Researchers measured NaEr(SO4)2 (monoclinic, unique axis c, gamma 96.71 deg) and found that its unit cell is a = 4.673 Å, b = 9.575 Å, c = 6.861 Å.
Researchers measured La1.775Sr0.225CuO4 (tetragonal) and found that its unit cell is a = 3.771 Å, c = 13.247 Å.